Table 1. Band gap of some solids
Material	$E_g$ (eV)
Nb3Te4	0
Nb2CS2	0